Experimental results

## GaAs (at 4000 nm)
Lab-measured results
refractive index: 3.3

## TiO2 (at 488 nm, 298 K)
Lab-measured results
refractive index: 2.9

## LiNbO3 (at 1064 nm, in the basal plane)
Lab-measured results
refractive index: 2.2

## Ca(VO)2(PO4)2(H2O)5 (at 589 nm, sincosite, approximate value, along c)
Lab-measured results
refractive index: 1.7

## Ag3AsS3 (R3c, at 671 nm, proustite, in the basal plane)
Lab-measured results
refractive index: 3

## TiO2 (I41/amd, anatase, white pigment)
Lab-measured results
refractive index: 2.5

## K2UO2(SO4)2(H2O)2 (Pnma, middle principal value)
Lab-measured results
refractive index: 1.5

## BeO
Lab-measured results
refractive index: 1.7

## Cs3Sb (at 532 nm)
Lab-measured results
refractive index: 3

## BaSO4 (at 589 nm, barite, greatest principal value)
Lab-measured results
refractive index: 1.6

## Ca(NO3)2(H2O)4 (at 589 nm, greatest principal value)
Lab-measured results
refractive index: 1.5

## Fe2(CO3)(OH)2 (P21/c, at 589 nm, chukanovite, greatest principal value)
Lab-measured results
refractive index: 1.8

## MnSO4(H2O)1 (at 589 nm, szmikite, least principal value)
Lab-measured results
refractive index: 1.6

## MgO (at 550 nm)
Lab-measured results
refractive index: 1.7

## Ca(UO2)2(AsO4)2(H2O)8 (at 589 nm, greatest principal value)
Lab-measured results
refractive index: 1.6

## CaAlB3O7 (at 589 nm, johachidolite, least principal value)
Lab-measured results
refractive index: 1.7

## MnAl(PO4)(OH)2(H2O) (at 589 nm, eosphorite, single value listed)
Lab-measured results
refractive index: 1.6

## Mo (at 729 nm)
Lab-measured results
refractive index: 3.8

## Al2SiO5 (at 589 nm, andalusite, least principal value)
Lab-measured results
refractive index: 1.6

## Ag2S2O6(H2O)2 (at 486 nm, orthorhombic, greatest principal value)
Lab-measured results
refractive index: 1.7

## YAlO3 (Pnma, perovskite, average index, Ce-doped)
Lab-measured results
refractive index: 2

## Pb3(PO4)2
Lab-measured results
refractive index: 2

## PbS (at 83.77 nm)
Lab-measured results
refractive index: 0.62

## TiO2 (at 589 nm, rutile, along c)
Lab-measured results
refractive index: 2.9